{"formula": "Pb5Sb8S17 (plagionite)", "source": "lab-measured", "unit cell": "c = 19.99 Å"}
{"formula": "Sb5O7I (4TC, high-temperature phase, above the transition)", "source": "lab-measured", "unit cell": "a = 6.78 Å, c = 25.68 Å"}
{"formula": "KCoF3 (perovskite)", "source": "lab-measured", "unit cell": "a = 4.069 Å"}
{"formula": "Au0.411Ag0.376Cu0.213 (Fm-3m, fcc, nominal composition, quenched from 600 C)", "source": "lab-measured", "unit cell": "a = 3.981 Å"}
{"formula": "Rb3Bi (P63/mmc, Na3As type, low-temperature phase, below 503 K)", "source": "lab-measured", "unit cell": "a = 6.42 Å, c = 11.46 Å"}
{"formula": "Mg1.5Al0.5Ni (powder, cubic, nanocrystalline, mechanically alloyed and annealed)", "source": "lab-measured", "unit cell": "a = 3.149 Å"}
{"formula": "CdF2 (cubic)", "source": "lab-measured", "unit cell": "a = 5.388 Å"}
{"formula": "LiNbO3 (congruent composition)", "source": "lab-measured", "unit cell": "a = 5.149 Å, c = 13.862 Å"}